Bismuth pyrotitanate is characterized by a bandgap of 3.0 eV. The bandgap of CBTi is 3.36 eV.